Nd (Im-3m, β, bcc, above 863 C) was studied experimentally, and its unit cell equals a = 4.13 Å.

LaAlO3 (pseudocubic cell) was studied experimentally, and its unit cell equals a = 3.788 Å.

As measured, Mn67Ga19As14 (metastable hexagonal phase) is found to have a unit cell of a = 4.062 Å, c = 5.048 Å.

Pb(Yb0.5Ta0.5)O3 was studied experimentally, and its unit cell equals a = 4.13 Å.

Li0.1V2O5 (composition approximate, x about 0.1) was studied experimentally, and its unit cell equals b = 3.565 Å, c = 4.386 Å.

As measured, Cu1.80Fe0.05S (fcc, single fcc phase at high temperature, 473 K) is found to have a unit cell of a = 5.632 Å.

As measured, YbO (powder, fcc, recovered from high-pressure synthesis, exact stoichiometry not established) is found to have a unit cell of a = 4.877 Å.

KNb2O5F (tetragonal) was studied experimentally, and its unit cell equals a = 12.632 Å, c = 3.95 Å.

As measured, YVO4 (I41/amd, zircon type) is found to have a unit cell of a = 7.123 Å, c = 6.292 Å.

AgAsMg (cubic) was studied experimentally, and its unit cell equals a = 6.253 Å.

Cs2LiScCl6 (R-3m, 12L) was studied experimentally, and its unit cell equals a = 7.3 Å, c = 36.01 Å.

Pd4Al3Si (P213, FeSi type (B20)) was studied experimentally, and its unit cell equals a = 4.839 Å.